Reported measurements

Q: What solid solubility has been measured for InAs (for Zn, 1173 K)?
A: 2.9e+20 per cm³.

Task: give the experimental result for Ge (approximate, from implanted diffusion profile, for As, 823 K).
Answer: solid solubility 5e+19 per cm³

Task: give the experimental result for Si (maximum, at the melting point, for C).
Answer: solid solubility 3.5e+17 per cm³

Q: What solid solubility has been measured for Ge (for Te, 1073 K)?
A: 3e+18 per cm³.

Task: give the experimental result for PbS (excess Pb over stoichiometry, approximate temperature, for Pb, 623 K).
Answer: solid solubility 1.3e+18 per cm³

Task: give the experimental result for Si (for Li, 1473 K).
Answer: solid solubility 6.5e+19 per cm³

Task: give the experimental result for SiC (maximum, high temperature (about 2400 C), for Al).
Answer: solid solubility 2e+21 per cm³

Task: give the experimental result for InAs (Zn and S co-doped, Zn/S = 1:1, for Zn + S, 1073 K).
Answer: solid solubility 7.9e+20 per cm³

Task: give the experimental result for CdTe (Cd pressure 1e5 Pa, for Au, 1073 K).
Answer: solid solubility 3e+18 per cm³

Task: give the experimental result for SiC (for N, 2073 K).
Answer: solid solubility 8e+20 per cm³

Q: What solid solubility has been measured for Si (maximum, for Cu)?
A: 1.5e+18 per cm³.

Task: give the experimental result for Si (for Co, 1373 K).
Answer: solid solubility 4e+15 per cm³

Q: What solid solubility has been measured for SiC (maximum, doped during sublimation growth, for Y)?
A: 2e+16 per cm³.

Q: What solid solubility has been measured for Ge (for Sn)?
A: 5e+20 per cm³.

Q: What solid solubility has been measured for Si (at high temperature near the melting point, for Sb)?
A: 7e+19 per cm³.

Q: What solid solubility has been measured for GaP (for Zn, 1473 K)?
A: 4e+20 per cm³.

Q: What solid solubility has been measured for SiC (for B, 2573 K)?
A: 1.5e+20 per cm³.

Task: give the experimental result for Si (for Ga, 1373 to 1423 K).
Answer: solid solubility 4e+19 per cm³

Q: What solid solubility has been measured for InAs (for S, 1173 K)?
A: 7.2e+20 per cm³.

Task: give the experimental result for Ge (for Al).
Answer: solid solubility 4e+20 per cm³

Task: give the experimental result for GaAs (for Cu).
Answer: solid solubility 6e+18 per cm³

Task: give the experimental result for GaAs (for Au, 1413 K).
Answer: solid solubility 1.6e+18 per cm³

Q: What solid solubility has been measured for Ge (maximum, for Cu, 1153 K)?
A: 3.6e+16 per cm³.

Task: give the experimental result for Si (intrinsic at diffusion temperature, for Cu, 1173 K).
Answer: solid solubility 1.9e+17 per cm³